| composition | Young's modulus [GPa], experimental |
|---|---|
| Al2O3 (ceramic, α) | 370 |